Table 5. Band gap of some solids
Material	$E_g$ (eV)
UPd2Al3	0
U3F12(H2O)	3.8
UAsTe	0
UAgCu4	0
UNi2Si2	0
Hg3Te2UCl6	2.6